Experimental results

## CaF2 (cubic, 298 K)
Measured results
elastic constant C11: 164 GPa

## Al (fcc)
Measured results
elastic constant C11: 108.2 GPa

## InSb (298 K)
Measured results
elastic constant C11: 67 GPa

## Ir
Measured results
elastic constant C11: 590 GPa

## Au (Fm-3m, fcc)
Measured results
elastic constant C11: 189 GPa

## Al2O3 (R-3c, sapphire)
Measured results
elastic constant C11: 497.3 GPa

## Ga2O3 (β, 298 K)
Measured results
elastic constant C11: 238 GPa

## (ZrO2)0.8212(Y2O3)0.1788 (cubic, 673 K)
Measured results
elastic constant C11: 373.4 GPa

## Cu0.52Zn0.48 (β)
Measured results
elastic constant C11: 129.1 GPa

## La (fcc, metastable fcc phase, 298 K)
Measured results
elastic constant C11: 34.5 GPa

## Cu (extrapolated to 0 K, 0 K)
Measured results
elastic constant C11: 176.2 GPa

## Fe (bcc)
Measured results
elastic constant C11: 229 GPa

## KCl (1023 K)
Measured results
elastic constant C11: 19.19 GPa

## Yb (Fm-3m, fcc)
Measured results
elastic constant C11: 18.6 GPa

## Ni (298 K)
Measured results
elastic constant C11: 251 GPa

## Cd (P63/mmc, hcp (Mg type))
Measured results
elastic constant C11: 114.1 GPa